KI (mean over range, 89 to 194 K) was studied experimentally, and its volume thermal expansion coefficient equals 116 10⁻⁶/K. As measured, NaF (Fm-3m, rock salt, 298 K) is found to have a volume thermal expansion coefficient of 97.61 10⁻⁶/K. As measured, Pb (273 to 373 K) is found to have a volume thermal expansion coefficient of 84 10⁻⁶/K. Al2SiO5 (sillimanite, 293 to 673 K) was studied experimentally, and its volume thermal expansion coefficient equals 14 10⁻⁶/K. KF (194 to 273 K) was studied experimentally, and its volume thermal expansion coefficient equals 100 10⁻⁶/K. Mn3Al2Si3O12 (spessartine garnet, 292 to 973 K) was studied experimentally, and its volume thermal expansion coefficient equals 17.2 10⁻⁶/K. BaAl2Si2O8 (celsian, 300 K) was studied experimentally, and its volume thermal expansion coefficient equals 8.7 10⁻⁶/K. Ag (160 K) was studied experimentally, and its volume thermal expansion coefficient equals 50.3 10⁻⁶/K. RbCl (mean over range printed as 0-79 C) was studied experimentally, and its volume thermal expansion coefficient equals 98 10⁻⁶/K. BaO was studied experimentally, and its volume thermal expansion coefficient equals 38 10⁻⁶/K. As measured, HgI2 (mean over range, 291 to 398 K) is found to have a volume thermal expansion coefficient of 140 10⁻⁶/K. S8 (S8 molecular crystal, at about 0.9 of melting temperature) was studied experimentally, and its volume thermal expansion coefficient equals 240 10⁻⁶/K.